formula	elastic constant C11 (measured) [GPa]
KCl (300 K)	40.3
Co (hcp)	307
Mg2Si (Fm-3m)	121
SrO (300 K)	160.1
CaCO3 (calcite, 298 K)	144
Tb	69.2
PbSe (cubic, 77.4 K)	139.8
As (R-3m, α-As)	123.6
Ti0.8619Cr0.1381 (β (bcc), brine quenched)	139.9